Reported measurements

By experiment, one obtains for Ca12Al14O32Cl2 (I-43d, chloro-mayenite) a unit cell of a = 12.01 Å.
By experiment, one obtains for PdTe (P63/mmc, NiAs type) a unit cell of a = 4.14 Å.
By experiment, one obtains for KCrO3F (scheelite type) a unit cell of a = 5.46 Å, c = 12.89 Å.
By experiment, one obtains for NaSmSe2 (R-3m, α-NaFeO2 type, hexagonal axes) a unit cell of a = 4.202 Å, c = 20.8 Å.
Measurements on Cd3P2 (tP40) yield a unit cell of a = 8.77 Å.
By experiment, one obtains for BaFe12O19 (P63/mmc, magnetoplumbite, along c, 298 K) a unit cell of c = 23.182 Å.
Measurements on YC2 (orthorhombic LuC2 type, high-pressure phase) yield a unit cell of a = 13.42 Å, b = 27.65 Å, c = 7.31 Å.
Measurements on Dy (orthorhombic, low-temperature form, below 86 K) yield a unit cell of a = 3.595 Å, b = 6.183 Å, c = 5.677 Å.
Measurements on Cu9Al4 (P-43m, simple cubic) yield a unit cell of a = 8.68 Å.
Measurements on MgCuBi (C1 type (fluorite-like)) yield a unit cell of a = 6.26 Å.
Measurements on TmP5O14 (monoclinic II) yield a unit cell of a = 12.822 Å, b = 12.709 Å, c = 12.358 Å.
By experiment, one obtains for SrSO4 (celestine, Pbnm setting) a unit cell of a = 6.867 Å, b = 8.355 Å, c = 5.346 Å.
By experiment, one obtains for Th (Im-3m, β, bcc) a unit cell of a = 4.11 Å.
By experiment, one obtains for Gd1.3Ce0.7Fe17 (R-3m, powder, rhombohedral Th2Zn17 type, 298 K) a unit cell of a = 8.523 Å, c = 12.436 Å.
Measurements on K3Rh(NO2)6 (cubic) yield a unit cell of a = 10.63 Å.
By experiment, one obtains for Ti(HPO4)2(H2O) (α) a unit cell of a = 8.64 Å, b = 5.009 Å, c = 16.204 Å.
By experiment, one obtains for Mg3(PO4)2 (γ-Zn3(PO4)2 type) a unit cell of a = 7.596 Å, b = 8.23 Å, c = 5.078 Å.
Measurements on Nb3MnAl2C (Fd-3m, eta (filled Ti2Ni type)) yield a unit cell of a = 11.69 Å.
Measurements on LiVS2 (P-3m1, filled CdI2 type, 293 K) yield a unit cell of a = 3.38 Å, c = 6.138 Å.
By experiment, one obtains for Co2(OH)3Br (II) a unit cell of b = 6.43 Å.
Measurements on YC2 (I4/mmm, CaC2 type, 297 K) yield a unit cell of a = 3.664 Å, c = 6.169 Å.
Measurements on Bi2Mn4O10 yield a unit cell of b = 8.52 Å.
Measurements on UPt yield a unit cell of a = 3.72 Å, b = 10.77 Å, c = 4.41 Å.
Measurements on K2ThF6 (P-62m, β1, hexagonal) yield a unit cell of a = 6.565 Å, c = 3.815 Å.